Measurements on HfSi2 (high-purity bulk) yield a resistivity of 45 μΩ cm.
Measurements on Al (commercial purity, 298 K) yield a resistivity of 2.9 μΩ cm.
By experiment, one obtains for Cu (polycrystal, soft annealed conductor wire, 293 K) a resistivity of 1.8 μΩ cm.
By experiment, one obtains for CoPt (commercial permanent-magnet alloy, 76.7 wt% Pt, 298 K) a resistivity of 28 μΩ cm.
By experiment, one obtains for Th (fcc, unannealed, residual resistivity included, 273 K) a resistivity of 14 μΩ cm.
By experiment, one obtains for Ce (fcc, before thermal cycling, 273 K) a resistivity of 81 μΩ cm.
Measurements on Pu (293 K) yield a resistivity of 146 μΩ cm.
By experiment, one obtains for Cs (293.15 K) a resistivity of 20 μΩ cm.